Reported measurements

Experiment gives Al2O3 (R-3c, at 3000 nm, sapphire) a refractive index of 1.7.
Experiment gives ZrSiO4 (mean index, visible light) a refractive index of 1.9.